Values from experiment

According to lab measurements, Cs2Cd3Te4 has a density of 5.54 g/cm³.